Measured properties

## NiS (first-order, coincides with semiconductor-metal transition, sensitive to stoichiometry)
Experimental results
Néel temperature: 264 K

## DyCo2Si2 (I4/mmm)
Experimental results
Néel temperature: 19.5 K

## VO1.257
Experimental results
Néel temperature: 7 K

## Er (polycrystal, hcp, coarse-grained, onset of longitudinal sinusoidal magnetic structure)
Experimental results
Néel temperature: 85 K

## FeGe (C2/m, monoclinic (CoGe type))
Experimental results
Néel temperature: 342 K

## NiCl2(H2O)2
Experimental results
Néel temperature: 7.258 K

## UCo2Ge2 (I4/mmm, ThCr2Si2 type)
Experimental results
Néel temperature: 175 K

## UNiGe2 (Cmcm, CeNiGe2 type, orthorhombic, sample contains UNi2Ge2 secondary phase)
Experimental results
Néel temperature: 45 K

## EuCo2P2 (I4/mmm, ThCr2Si2 type)
Experimental results
Néel temperature: 66 K

## TbCo4B4
Experimental results
Néel temperature: 3.68 K

## PrBa2Cu3O7 (ceramic, orthorhombic, Pr sublattice ordering)
Experimental results
Néel temperature: 17.8 K

## La2CuO4 (undoped, stoichiometric)
Experimental results
Néel temperature: 317 K

## CeB6 (Pm-3m, CaB6 type, phase III to phase II transition, zero field, 11B-enriched)
Experimental results
Néel temperature: 2.35 K

## GdPtBi (F-43m, half-Heusler)
Experimental results
Néel temperature: 9 K

## Fe0.53Al0.47
Experimental results
Néel temperature: 2 K

## Eu3O4 (orthorhombic)
Experimental results
Néel temperature: 5.3 K

## Sr2CoSbO6 (approximate)
Experimental results
Néel temperature: 35 K

## GdMnO3 (approximate)
Experimental results
Néel temperature: 40 K

## PrMnO3 (upper transition N1)
Experimental results
Néel temperature: 91 K

## LaMnO3
Experimental results
Néel temperature: 131 K

## Na2CoAlF7
Experimental results
Néel temperature: 2.9 K

## SrFeO2F (perovskite, approximate value)
Experimental results
Néel temperature: 685 K

## TbPd2Si2
Experimental results
Néel temperature: 20 K

## SrMnO3 (perovskite)
Experimental results
Néel temperature: 260 K